{"formula": "W (Im-3m, bcc, 298 K)", "source": "lab-measured", "Young's modulus [GPa]": 389}
{"formula": "Si3N4 (ceramic, sintered SSN)", "source": "lab-measured", "Young's modulus [GPa]": 300}